Reported measurements

CuO by measurement -> heat of fusion 49 kJ/mol
Na2CO3 by measurement -> heat of fusion 29.64 kJ/mol
SiO2 (cristobalite) by measurement -> heat of fusion 8.787 kJ/mol
Pt (Fm-3m, fcc (A1)) by measurement -> heat of fusion 21.7 kJ/mol
Fe by measurement -> heat of fusion 15.05 kJ/mol
KBr by measurement -> heat of fusion 26 kJ/mol
Pt by measurement -> heat of fusion 21.9 kJ/mol
AgCl by measurement -> heat of fusion 12.13 kJ/mol